Q: What spontaneous polarisation has been measured for YMnO3 (P63cm, hexagonal, bulk, along c)?
A: 5 μC/cm².

Task: give the experimental result for MnWO4 (maximum value over temperature).
Answer: spontaneous polarisation 0.005 μC/cm²

Task: give the experimental result for K5Sr22Nb51O152 (tetragonal tungsten bronze, along c, 295 K).
Answer: spontaneous polarisation 25 μC/cm²

Task: give the experimental result for LiTaO3 (R3c, LiNbO3 type, maximum spontaneous polarisation).
Answer: spontaneous polarisation 50 μC/cm²